{"formula": "La1.8Ba0.2CuO4 (transition midpoint; nominal O4)", "source": "experimental", "superconducting temperature [K]": 25}
{"formula": "La (hcp)", "source": "experimental", "superconducting temperature [K]": 4.88}
{"formula": "Sn (film, film produced below 10 K)", "source": "experimental", "superconducting temperature [K]": 4.7}
{"formula": "Sr0.6K0.4Fe2As2", "source": "experimental", "superconducting temperature [K]": 34}
{"formula": "CeO0.5F0.5BiS2 (approximate, optimum doping)", "source": "experimental", "superconducting temperature [K]": 3}
{"formula": "La0.25Na0.25K0.5Fe2As2 (I4/mmm, ThCr2Si2 type)", "source": "experimental", "superconducting temperature [K]": 23}
{"formula": "Nb0.358Ti0.642 (nominal 48 wt% Ti)", "source": "experimental", "superconducting temperature [K]": 9.5}
{"formula": "LaOs2 (Laves phase)", "source": "experimental", "superconducting temperature [K]": 8.9}
{"formula": "Ga0.32Nb0.68 (highest measured value)", "source": "experimental", "superconducting temperature [K]": 20.2}
{"formula": "HfN (powder, cubic)", "source": "experimental", "superconducting temperature [K]": 6.6}
{"formula": "Tl0.90Bi0.10", "source": "experimental", "superconducting temperature [K]": 2.3}
{"formula": "La1.7Sm0.1Sr0.2CuO4 (onset, oxygen content 4-y)", "source": "experimental", "superconducting temperature [K]": 32}
{"formula": "MgB2 (hexagonal, approximate value)", "source": "experimental", "superconducting temperature [K]": 40}
{"formula": "Sm1.85Ce0.15CuO4 (I4/mmm, T', onset, slightly oxygen deficient (O4-y))", "source": "experimental", "superconducting temperature [K]": 19}
{"formula": "YBa2Cu3O7 (film, (103) film on SrTiO3(110), grown at 700 C)", "source": "experimental", "superconducting temperature [K]": 88}
{"formula": "Nb77.3Sn18.1Al2.3Ge2.3 (Pm-3n, Cr3Si type)", "source": "experimental", "superconducting temperature [K]": 13}
{"formula": "Cd (hexagonal)", "source": "experimental", "superconducting temperature [K]": 0.52}
{"formula": "Nb0.75Zr0.25", "source": "experimental", "superconducting temperature [K]": 10.67}
{"formula": "UPt3 (hexagonal, upper of two superconducting transitions)", "source": "experimental", "superconducting temperature [K]": 0.58}
{"formula": "V3Ga (slowly cooled, 610 °C)", "source": "experimental", "superconducting temperature [K]": 14.9}
{"formula": "Be22W (cubic, Be22Re type)", "source": "experimental", "superconducting temperature [K]": 4.12}
{"formula": "La2CuO4 (K2NiF4 type, oxygen-annealed, off-stoichiometric; semiconducting if quenched in air)", "source": "experimental", "superconducting temperature [K]": 37}
{"formula": "In0.67Tl0.33", "source": "experimental", "superconducting temperature [K]": 3.26}
{"formula": "YBa2Cu3O6.7 (ortho-II, transition width 10 K)", "source": "experimental", "superconducting temperature [K]": 57}
{"formula": "Cd2Re2O7 (pyrochlore)", "source": "experimental", "superconducting temperature [K]": 1.4}
{"formula": "YBa2Cu3O6.69", "source": "experimental", "superconducting temperature [K]": 59}
{"formula": "Bi2Sr2CaCu2O8 (Bi2212)", "source": "experimental", "superconducting temperature [K]": 80}
{"formula": "SrPdGe3 (I4mm, polycrystal, BaNiSn3 type)", "source": "experimental", "superconducting temperature [K]": 1.5}
{"formula": "ErRh1.1Sn3.6 (reentrant superconductor)", "source": "experimental", "superconducting temperature [K]": 1.22}
{"formula": "Tl0.5Pb0.5Sr1.8La0.2CaCu2O7 (Tl1212, maximum of La series)", "source": "experimental", "superconducting temperature [K]": 105}
{"formula": "YBa2Cu3O6.97 (film, end of transition, onset 90.8 K, mixed a+c oriented laser-ablated film)", "source": "experimental", "superconducting temperature [K]": 88}
{"formula": "AuIn2", "source": "experimental", "superconducting temperature [K]": 0.2065}